Experimental results

Q: What density has been measured for Fe0.78Al0.22 (bcc, about 12 wt% Al, quenched from 700 C)?
A: 6.688 g/cm³.

Task: give the experimental result for Na3Fe(SO4)3(H2O)3.
Answer: density 2.5 g/cm³

Task: give the experimental result for Na8Al6Si6O24Cl2 (sodalite, from specific gravity).
Answer: density 2.24 g/cm³

Q: What density has been measured for ZnO (zincite, specific gravity of mineral)?
A: 5.6 g/cm³.

Q: What density has been measured for Al2O3 (ceramic, hot pressed, essentially pure tool ceramic)?
A: 4 g/cm³.

Task: give the experimental result for Dy (P63/mmc, hcp).
Answer: density 8.5 g/cm³

Task: give the experimental result for CaF2 (fluorite, specific gravity of mineral).
Answer: density 3.2 g/cm³

Q: What density has been measured for CaB2Si2O8 (danburite, specific gravity of mineral)?
A: 3 g/cm³.

Q: What density has been measured for SrHgSnS4 (orthorhombic, calculated from X-ray cell)?
A: 4.966 g/cm³.

Q: What density has been measured for YH2?
A: 4.237 g/cm³.

Task: give the experimental result for RbI.
Answer: density 3.59 g/cm³

Q: What density has been measured for Bi2Te2S (R-3m, tetradymite, natural mineral)?
A: 7.237 g/cm³.

Task: give the experimental result for SiO2 (amorphous, 294 K).
Answer: density 2.19 g/cm³

Task: give the experimental result for Ga (A11).
Answer: density 5.91 g/cm³

Q: What density has been measured for Ca2FeAl2(OH)(BO3)(Si4O12) (axinite)?
A: 3.3 g/cm³.

Q: What density has been measured for MoB2?
A: 7.12 g/cm³.

Q: What density has been measured for AlO(OH) (diaspore, approximate, natural mineral)?
A: 3.36 g/cm³.

Task: give the experimental result for Cr2O3 (eskolaite).
Answer: density 5.2 g/cm³

Task: give the experimental result for GdCl3 (hexagonal, 298 K).
Answer: density 4.542 g/cm³

Task: give the experimental result for Se (gray trigonal).
Answer: density 4.8 g/cm³

Q: What density has been measured for CsGe (cubic)?
A: 4.28 g/cm³.

Q: What density has been measured for BaCO3 (Pnma, witherite, 299 K)?
A: 4.308 g/cm³.

Q: What density has been measured for W2C (hexagonal L'3)?
A: 17.2 g/cm³.

Task: give the experimental result for CO2 (solid, 194 K).
Answer: density 1.56 g/cm³